Reported measurements

| composition | unit cell, measured |
|---|---|
| Sm0.22Ta0.67W0.33O3 (cubic perovskite) | a = 3.856 Å |
| Ni0.8913Ge0.1087 (fcc solid solution) | a = 3.543 Å |
| Mg3Si2O5(OH)4 (antigorite, natural serpentinite sample, orthorhombic six-layer cell) | b = 9.214 Å |
| DyFe6Sn6 (P6/mmm, YCo6Ge6 type) | a = 5.407 Å, c = 4.462 Å |
| Al2SiO5 (ceramic, sillimanite) | a = 7.49 Å, b = 7.67 Å, c = 5.77 Å |
| DyMo6S8 (R-3, rhombohedral, hexagonal axes) | a = 9.09 Å, c = 11.27 Å |
| Sr10(PO4)6F2 (apatite) | a = 9.719 Å |
| NdBr3 | a = 9.15 Å, b = 12.63 Å, c = 4.1 Å |
| Na2Ga2SiS6 (orthorhombic) | a = 12.375 Å, b = 22.362 Å, c = 7.283 Å |
| Bi0.5Na0.5TiO3 (ceramic, perovskite, rhombohedral, pseudocubic cell, 298 K) | a = 3.868 Å |
| NaSeH (Fm-3m, rock-salt) | a = 6.3 Å |
| Y2Ba4Cu7O15 (orthorhombic Y247, oxygen content 15-x) | a = 3.85 Å, b = 3.87 Å, c = 50.3 Å |
| Ti2SC (211 MAX phase) | a = 3.216 Å, c = 11.22 Å |
| CaMnBe2Si5O13(OH)2(H2O)2 (chiavennite) | a = 8.866 Å, b = 31.34 Å, c = 4.787 Å |
| Nb2N (film, hexagonal, grown on MgO (100) at 20 mTorr, N/Nb 0.58) | a = 3.1 Å, c = 5.01 Å |
| Pb2Te3O8 (orthorhombic) | a = 19.522 Å, b = 7.121 Å, c = 18.813 Å |
| NH4Nd(SO4)2(H2O)4 | a = 6.63 Å, b = 18.94 Å, c = 8.8 Å |
| TbRh1.1Sn3.6 (face-centered-cubic phase III) | a = 13.774 Å |
| GeTe (Fm-3m, NaCl type, high-temperature cubic phase, above about 720 K) | a = 6.009 Å |
| Nd2(SO4)3(H2O)8 (monoclinic) | a = 13.656 Å, b = 6.8 Å, c = 18.426 Å |
| Zn3Pb2Te2P2O14 (monoclinic) | a = 5.272 Å, b = 7.943 Å, c = 15.213 Å |
| PbMn0.5Ta0.5O3 (pyrochlore, pseudocubic cell) | a = 10.73 Å |
| La0.7Sr0.3CoO3 (ceramic, rhombohedral perovskite (hexagonal axes), oxygen content nominal, 3-delta) | a = 5.437 Å, c = 13.193 Å |
| Pu3In (Pm-3m, AuCu3 type) | a = 4.703 Å |